Experimental results

compound	heat of adsorption (measured) [eV]
Pd (for H2)	1.17
Cu (powder, reduced powder, approximate value, for H2)	0.31
W ((111) face, low coverage, for K)	2.5
Ni (film, surface cleanliness not verified spectroscopically, for C2H2)	2.9
W (for Ba)	3.8
W ((100) face, single adatom binding energy, derived from desorption field relative to W adatom, for Ir)	6.9
Pd ((111) face, for NO)	1.86
Re (desorption energy per atom at low coverage, for Th, 2203 to 2468 K)	8.3